{"formula": "Ba3MgTa2O9 (ceramic, perovskite, microwave, about 10 GHz, 1-2 mol% Mn added)", "source": "experimental", "static permittivity": 25}
{"formula": "LiNbO3 (clamped, constant strain, along c)", "source": "experimental", "static permittivity": 26.7}
{"formula": "CoNb2O6 (component eps33, at 5-500 kHz, along c, 298 K)", "source": "experimental", "static permittivity": 33}
{"formula": "SiO2 (amorphous, fused silica, at 1 MHz)", "source": "experimental", "static permittivity": 3.79}
{"formula": "KCl (Fm-3m, cubic, at 1 MHz)", "source": "experimental", "static permittivity": 4.68}
{"formula": "GaAs (300 K)", "source": "experimental", "static permittivity": 13.5}
{"formula": "Ba8Nb4Ti3O24 (ceramic, microwave, sintered at 1450 C)", "source": "experimental", "static permittivity": 44.1}
{"formula": "NaNO2 (orthorhombic, eps33, clamped, along axis 3)", "source": "experimental", "static permittivity": 4.18}
{"formula": "MgO (low frequency)", "source": "experimental", "static permittivity": 9.83}
{"formula": "Ca(Li0.25Nb0.75)0.7Ti0.3O3 (ceramic, microwave frequency, solid solution, oxygen written as O3-delta, sintered at 1300 C)", "source": "experimental", "static permittivity": 44}
{"formula": "Pb0.9Ba0.1Zn0.3Nb0.6Ti0.1O3 (ceramic, perovskite, at kHz frequency, sintered, 94-96% dense)", "source": "experimental", "static permittivity": 8100}
{"formula": "Tm2BaCuO5 (ceramic, microwave frequency)", "source": "experimental", "static permittivity": 12.8}
{"formula": "PbZrO3 (ceramic, 473 K)", "source": "experimental", "static permittivity": 222}
{"formula": "Ba4.5Sm9Ti18O54 (ceramic, at 3 GHz, randomly oriented grains)", "source": "experimental", "static permittivity": 81.3}
{"formula": "ZnO (unclamped, along c)", "source": "experimental", "static permittivity": 11.3}
{"formula": "Pb0.97Nd0.02(Zr0.54Ti0.46)O3 (ceramic, eps33 at constant stress, along poling axis, along c)", "source": "experimental", "static permittivity": 1600}
{"formula": "Ba3Zn0.1Co0.9NbTaO9 (ceramic, perovskite, at microwave frequency, over 95.5% dense)", "source": "experimental", "static permittivity": 33.31}
{"formula": "SrSm0.5Ta0.5O3 (ceramic, microwave frequency)", "source": "experimental", "static permittivity": 31}
{"formula": "KH2PO4 (at 25 GHz, approximate, paraelectric phase, along c, 298 K)", "source": "experimental", "static permittivity": 20}
{"formula": "Pb0.925Bi0.05(Zr0.93Ti0.07)O3 (ceramic, 295 K)", "source": "experimental", "static permittivity": 388}
{"formula": "CsBr (at 2 MHz, 298 K)", "source": "experimental", "static permittivity": 6.5}
{"formula": "CoCu2Nb2O8 (ceramic, at microwave frequency)", "source": "experimental", "static permittivity": 16.6}
{"formula": "Na0.495K0.495Sr0.01Nb0.99Ti0.01O3 (ceramic, 298 K)", "source": "experimental", "static permittivity": 649}
{"formula": "HfO2 (amorphous, film, ALD at 120 C, 27.3 nm, before annealing)", "source": "experimental", "static permittivity": 12.1}